- Ba2AmNbO6 (Ba3WO6 type, cubic): unit cell (measured) a = 8.52 Å
- AgZn (ξ (Bb)): unit cell (measured) a = 7.636 Å, c = 2.82 Å
- NbBr5 (orthorhombic): unit cell (measured) a = 6.127 Å, c = 18.55 Å
- CoSi (P213, FeSi type (B20)): unit cell (measured) a = 4.447 Å
- CdS (F-43m, zincblende, 300 K): unit cell (measured) a = 5.84 Å
- La0.64Ti0.92Nb0.08O2.99 (P4/mmm, powder, A-site-deficient double perovskite, tetragonal, 769 K): unit cell (measured) a = 3.883 Å, c = 7.868 Å
- RbCN (cP12): unit cell (measured) a = 6.82 Å
- S (orthorhombic, 298 K): unit cell (measured) a = 10.414 Å, c = 24.369 Å
- BaSnO3 (Pm-3m, powder, cubic perovskite): unit cell (measured) a = 4.101 Å
- Tb (P63/mmc, α, close-packed hexagonal, 297 K): unit cell (measured) a = 3.606 Å, c = 5.697 Å
- YB12 (cubic): unit cell (measured) a = 7.502 Å
- BiOBr (P4/nmm, PbFCl type): unit cell (measured) a = 3.92 Å, c = 8.09 Å
- CuCl2 (tolbachite): unit cell (measured) a = 6.904 Å, b = 3.3 Å, c = 6.824 Å
- Ni50Mn35Sn10Co5 (polycrystal, 14M monoclinic martensite, melt-spun ribbon, 298 K): unit cell (measured) a = 4.298 Å, b = 5.612 Å, c = 29.441 Å
- PtSn4 (D1_c): unit cell (measured) a = 6.382 Å, b = 6.419 Å, c = 11.367 Å
- Cu2Fe0.8Zn0.2SnS4 (I-42m, stannite): unit cell (measured) a = 5.449 Å, c = 10.757 Å